Experiment gives Mn (cubic, 298 K) a standard entropy of 32 J/(mol K). Experiments find that CuCl2 (298.15 K) has a standard entropy of 108.2 J/(mol K). Experiment gives VCl3 (298 K) a standard entropy of 130.96 J/(mol K). Experiments find that BaSO4 (298 K) has a standard entropy of 132.2 J/(mol K). Experiments find that CuSO4 (298 K) has a standard entropy of 109.3 J/(mol K). Experiment gives SrBr2 (298 K) a standard entropy of 143.43 J/(mol K). Experiment gives Cr7C3 (298 K) a standard entropy of 200.8 J/(mol K). Experiment gives In (tetragonal, 298.15 K) a standard entropy of 57.84 J/(mol K). Experiment gives BeAlSiO4(OH) (euclase, 298.15 K) a standard entropy of 89.09 J/(mol K). Experiments find that Tl5Se2Cl (298 K) has a standard entropy of 433.9 J/(mol K). Experiments find that CaAl2Si2O8 (hexagonal, 298.15 K) has a standard entropy of 214.8 J/(mol K). Experiments find that HgS (black, cubic) has a standard entropy of 88.3 J/(mol K). Experiment gives AgIO2 a standard entropy of 143.16 J/(mol K). Experiments find that SeCl4 (298 K) has a standard entropy of 195 J/(mol K). Experiment gives Ti2O3 (s-A, 298 K) a standard entropy of 78.78 J/(mol K). Experiments find that H3BO3 (triclinic, 298 K) has a standard entropy of 88.8 J/(mol K).